Measured properties

[lab-measured] LiGaMnO4 (spinel): unit cell = a = 8.23 Å
[lab-measured] YbNi4B (P6/mmm, 298 K): unit cell = a = 4.94 Å
[lab-measured] Ni10P3Sn5 (Ni10P3Sn5 type, triclinic, annealed at 700 °C, in Ni-P-Sn multiphase sample): unit cell = b = 8.42 Å
[lab-measured] BaFe12O19 (P63/mmc, magnetoplumbite, along c): unit cell = c = 23.22 Å